Values from experiment

KMnO4 (given as specific gravity) by measurement -> density 2.7 g/cm³
Pu (δ', tetragonal, phase stable 726-750 K) by measurement -> density 15.99 g/cm³